Measured properties

| formula | Schottky barrier for holes [eV], lab-measured |
|---|---|
| SiC (P63mc, 6H, p-type, with Cu, 300 K) | 1.39 |
| GaAs (5e+16 carriers per cm³, p-type, contact annealed at 220-320 C for 3 min, with Zn) | 0.35 |
| SiC (P63mc, 6H, p-type, with Cs) | 2.28 |
| Si (amorphous, film, hydrogenated a-Si:H, intrinsic layer, with Ni) | 0.875 |
| Si (p-type Si, infrared detector diode, with PtSi) | 0.22 |
| Si (p-type, etched surface, with Ni) | 0.51 |
| InSb (interface Fermi level relative to valence-band maximum, with Au) | 0 |
| Hg0.78Cd0.22Te (p-type, with Al) | 0.104 |